Consider CsBa2SnS4Cl, which has a band gap of 2.6 eV.

Ag2BaGeS4 (Eg = 2.12 eV) is a semiconductor.